Laboratory data

Al2SiO5 (Pnnm, andalusite, Hill average from single-crystal elastic constants, 298 K) | measured | Poisson's ratio 0.25
SiC (ceramic, engineering ceramic) | measured | Poisson's ratio 0.14
U (depleted uranium, 298 K) | measured | Poisson's ratio 0.21
Si3N4 (ceramic, hot-isostatic pressed, commercial grade) | measured | Poisson's ratio 0.26
Nb (cubic, 298 K) | measured | Poisson's ratio 0.4
La0.18Y1.82O3 (polycrystal, 293 K) | measured | Poisson's ratio 0.3
Al (220 K) | measured | Poisson's ratio 0.34
Ta (Im-3m, bcc) | measured | Poisson's ratio 0.36